Laboratory data

Task: give the experimental result for V3Sb (Pm-3n, A15).
Answer: superconducting temperature 0.8 K

Task: give the experimental result for Hg3Mg5 (P63/mcm, Mn5Si3 type).
Answer: superconducting temperature 0.48 K

Task: give the experimental result for GdBa2Cu3O6.55 (slowly cooled from 800 C).
Answer: superconducting temperature 50 K

Task: give the experimental result for Ta3Au (Pm-3n, A15).
Answer: superconducting temperature 0.5 K

Q: What superconducting temperature has been measured for Bi2.11Sr1.89CuO6 (argon annealed)?
A: 8.5 K.

Q: What superconducting temperature has been measured for Rb3C60 (Fm-3m, fcc)?
A: 30.7 K.

Task: give the experimental result for LaFeAsO0.89F0.11 (powder, approximate value).
Answer: superconducting temperature 26 K

Task: give the experimental result for TlBa2Ca2Cu3O9 (tetragonal, maximum reported Tc).
Answer: superconducting temperature 133 K

Q: What superconducting temperature has been measured for Nb2SnV (Pm-3n, A15)?
A: 9.8 K.

Task: give the experimental result for DyMo6S8 (hR15 (Mo6PbS8)).
Answer: superconducting temperature 2.1 K

Q: What superconducting temperature has been measured for V3Si?
A: 16.85 K.

Task: give the experimental result for Na2Ba6Si46 (clathrate).
Answer: superconducting temperature 4 K